Laboratory data

Experiment gives B4C (ceramic, sintered body) a Young's modulus of 450 GPa.

Experiments find that Cu (film, annealed foil, (111) texture, in-plane) has a Young's modulus of 160 GPa.

Experiments find that Cu (polycrystal, hard drawn, electrical conductor grade) has a Young's modulus of 125 GPa.

Experiment gives Al (polycrystal, commercial purity foil) a Young's modulus of 70.9 GPa.